| composition | vacancy migration energy [eV], experimental |
|---|---|
| KF (for K, 673 to 1063 K) | 1 |
| Cu2S (β, for Cu, 403 to 483 K) | 0.26 |
| Se (trigonal, along c) | 0.5 |
| RbN3 (for Rb, in the basal plane) | 0.9 |
| CaF2 (for F) | 0.51 |
| RbCl (enthalpy at elevated temperatures, for Rb) | 0.66 |
| ZnSe (after electron irradiation, for Zn) | 1.3 |
| Au (Fm-3m, fcc) | 0.82 |
| AgBr (for Ag) | 0.35 |